Experimental results

formula & method & bulk modulus [GPa] \\
\hline
Mg2SiO4 (Fd-3m, spinel, isothermal) & experiment & 182.6 \\
Ar (solid, isothermal, 4 K) & experiment & 2.86 \\
Al2SiO5 (Pnnm, andalusite) & experiment & 159 \\
GaN (P63mc, wurtzite) & experiment & 195 \\
Ho2O3 (C-type cubic, B0' = 4) & experiment & 178 \\
Al2O3 (trigonal, Reuss value from single-crystal elastic constants, 100 K) & experiment & 252.4 \\
(ZrO2)0.88(Y2O3)0.12 (Fm-3m, cubic, typical composition, 12% yttria) & experiment & 205 \\
Re3N & experiment & 397 \\
CaTe (Fm-3m, NaCl type, mean cation polyhedral modulus, equals crystal's by symmetry) & experiment & 42 \\
IrSb3 (Im-3, powder, skutterudite, Birch fit below 10 GPa, B0' fixed at 6, 298 K) & experiment & 105 \\
KCl (295 K) & experiment & 17.35 \\
Ca3Al2(SiO4)3 (garnet, 298 K) & experiment & 169 \\
Al2O3 (R-3c, polycrystal, corundum, isothermal, 298 K) & experiment & 250.5 \\
Ni2SiO4 (Fd-3m, γ, spinel, isothermal, fitted together with K' = 12.1) & experiment & 203 \\
KCl (Fm-3m, rocksalt) & experiment & 19 \\
GaSb & experiment & 56.5 \\
RbI & experiment & 10.5 \\
PbS (polycrystal, cubic, 293 K) & experiment & 62 \\
GeO2 (P42/mnm, rutile, isothermal, K' assumed 4) & experiment & 265 \\
BaO (6-coordinate) & experiment & 66.2 \\
CsI (Pm-3m, CsCl structure, adiabatic, 298 K) & experiment & 12.8 \\
C (Fd-3m, diamond, adiabatic, 298 K) & experiment & 443 \\
Cd & experiment & 55.6 \\
MgO (magnesiowustite, isothermal) & experiment & 160 \\